Tm (ferromagnetic moment at about 0 K) was studied experimentally, and its saturation moment per atom equals 7.1 μB. U3As4 was studied experimentally, and its saturation moment per atom equals 0.73 μB.